## Zn4(PO4)2(OH)2(H2O)3 (at 589 nm, spencerite, middle principal value)
Measured results
refractive index: 1.602